Values from experiment

composition & method & electron mass [m_e] \\
\hline
CdS (P63mc, wurtzite, 300 K) & experiment & 0.2 \\
SrTiO3 (1.4e+20 carriers per cm³, density-of-states, all ellipsoids, n-type, 0.3 to 4 K) & experiment & 5 \\